## SiC (mirror blank material)
Measured results
thermal conductivity: 0.88 W/(cm K)

## Ag0.972Pt0.028 (5 wt% Pt)
Measured results
thermal conductivity: 2.22 W/(cm K)